Laboratory data

Task: give the experimental result for FeNi (P4/mmm, L1_0, from magnetic sextet, ordered phase in Santa Catharina meteorite of 35% Ni, for Fe).
Answer: quadrupole splitting 0.23 mm/s

Q: What quadrupole splitting has been measured for LaFe4Sb12 (filled skutterudite, for Fe)?
A: 0.374 mm/s.

Q: What quadrupole splitting has been measured for Fe0.89S (pyrrhotite, octahedral Fe2+, 36% component, magnetically split, for Fe, 285 K)?
A: 0.59 mm/s.

Q: What quadrupole splitting has been measured for Fe3Zn10 (I-43m, gamma, site A, nominal composition, for Fe)?
A: 0.156 mm/s.

Q: What quadrupole splitting has been measured for (Fe0.77Al0.23)2O3 (Fe3+, for Fe)?
A: 0.2 mm/s.

Task: give the experimental result for KFe3(SO4)2(OH)6 (powder, jarosite, natural K-rich jarosite in tephra, <5 um fraction, for Fe, 298 K).
Answer: quadrupole splitting 1.15 mm/s

Task: give the experimental result for Fe(OH)3 (site 1 (486 kOe site), magnetically ordered, for Fe, 4.2 K).
Answer: quadrupole splitting 0.509 mm/s

Task: give the experimental result for NdFe4B4 (R1+eFe4B4 tetragonal (eta phase), approximate formula, slight rare-earth excess, for Fe, 300 K).
Answer: quadrupole splitting 0.582 mm/s

Q: What quadrupole splitting has been measured for Y2Fe14B (8j2 site, for Fe, 298 K)?
A: 0.26 mm/s.

Q: What quadrupole splitting has been measured for SrFe12O19 (M-type hexaferrite, 4f2 octahedral site, for Fe, 298 K)?
A: 0.27 mm/s.

Q: What quadrupole splitting has been measured for CoFeF5(H2O)7 (Fe3+ in FeF5(OH2) octahedra, for Fe, 80 K)?
A: 0.58 mm/s.

Task: give the experimental result for ZnIn2Te4 (for Te).
Answer: quadrupole splitting 3.7 mm/s

Q: What quadrupole splitting has been measured for FeNiF5(H2O)2 (for Fe, 293 K)?
A: 0.43 mm/s.

Q: What quadrupole splitting has been measured for (NH4)2FeF5(H2O) (paramagnetic state, for Fe)?
A: 0.41 mm/s.

Q: What quadrupole splitting has been measured for Y2FeSbO7 (Fd-3m, powder, pyrochlore, main doublet, 95.5% area, for Fe, 298 K)?
A: 1.1 mm/s.

Task: give the experimental result for FeOOH (α, for Fe, 77 K).
Answer: quadrupole splitting 0.25 mm/s

Q: What quadrupole splitting has been measured for Sr0.7Nd0.3Fe9.7Co0.3O19 (P63/mmc, powder, magnetoplumbite, 12k site, nominal Fe-deficient composition, for Fe, 298 K)?
A: 0.39 mm/s.

Q: What quadrupole splitting has been measured for Na4Sn(HPO3)3 (for Sn)?
A: 1.54 mm/s.

Q: What quadrupole splitting has been measured for FeSi (component in milled and annealed composite, for Fe, 298 K)?
A: 0.48 mm/s.

Q: What quadrupole splitting has been measured for BaFe12O19 (ceramic, 12k octahedral site, for Fe)?
A: 0.401 mm/s.

Q: What quadrupole splitting has been measured for Gd2Fe14C (8j2 site, for Fe, 4.2 K)?
A: 0.32 mm/s.

Task: give the experimental result for Ba7CuFe6F34 (C2/m, site 2 (4i), for Fe, 300 K).
Answer: quadrupole splitting 0.37 mm/s

Q: What quadrupole splitting has been measured for Nd2Fe11.96Si2.04B (16k1 site, for Fe, 85 K)?
A: 0.333 mm/s.

Task: give the experimental result for Eu0.8Gd0.2FeO3 (for Eu, 298 K).
Answer: quadrupole splitting 6.2 mm/s